Measurements on LiI (Eu-doped, Li-6 isotope) yield a density of 4.1 g/cm³.

By experiment, one obtains for Rh(NH3)6Cl3 (orthorhombic, 298 K) a density of 2 g/cm³.

Measurements on SiO2 (cristobalite (tetragonal)) yield a density of 2.3 g/cm³.

By experiment, one obtains for SnS2 a density of 4.3 g/cm³.

By experiment, one obtains for HNa10B18O30(OH)5 (P-1) a density of 2.3 g/cm³.

By experiment, one obtains for Al (commercial purity 99.5%, 293 K) a density of 2.7 g/cm³.

Measurements on NiSO4(NH4)2SO4(H2O)6 yield a density of 1.9 g/cm³.

Measurements on UO3 (Fddd, γ) yield a density of 7.8 g/cm³.

By experiment, one obtains for Si (diamond-type) a density of 2.3 g/cm³.

By experiment, one obtains for Al2SiO5 (kyanite) a density of 3.7 g/cm³.

Measurements on Sr(Rh0.5Sb0.5)O3 (perovskite-type) yield a density of 6.4 g/cm³.

Measurements on ZnGa2Te4 (tetragonal) yield a density of 5.7 g/cm³.

By experiment, one obtains for KTeF5 (Pbcm) a density of 3.5 g/cm³.

Measurements on Tl2SeO4 yield a density of 7 g/cm³.

Measurements on Ag0.899Pd0.101 yield a density of 11 g/cm³.

Measurements on GeSTe (α) yield a density of 5.1 g/cm³.

By experiment, one obtains for Al2BeO4 (chrysoberyl) a density of 3.7 g/cm³.

By experiment, one obtains for Pr2SnS5 (orthorhombic, from X-ray cell) a density of 5.4 g/cm³.

By experiment, one obtains for KAlSi2O6 (Ia-3d, high leucite, cubic, 898 K) a density of 2.4 g/cm³.

Measurements on K3Fe(CN)6 yield a density of 1.8 g/cm³.

Measurements on Cu5GdS4 (hexagonal) yield a density of 5.2 g/cm³.

Measurements on NH4I3 (orthorhombic) yield a density of 3.7 g/cm³.

By experiment, one obtains for TiB2 (ceramic, hot pressed, 98.5% TiB2, zero void fraction) a density of 4.5 g/cm³.

Measurements on NH4B5O6(OH)4 (P21/c, larderellite) yield a density of 1.9 g/cm³.

Measurements on CI4 (cubic, 293 K) yield a density of 4.3 g/cm³.

By experiment, one obtains for HgBr2 (given as specific gravity) a density of 5.9 g/cm³.

By experiment, one obtains for Mn (α, cubic, A12, 293 K) a density of 7.5 g/cm³.

By experiment, one obtains for Ca5(SiO4)2(OH)2 (calciochondrodite) a density of 2.8 g/cm³.

By experiment, one obtains for RuAs2 (Pnnm, anduoite (marcasite type)) a density of 8.2 g/cm³.

Measurements on KCl (298 K) yield a density of 2 g/cm³.

Measurements on BeAl2O4 yield a density of 3.8 g/cm³.

Measurements on SiO2 (amorphous, fused silica, fibre, from specific gravity) yield a density of 2.2 g/cm³.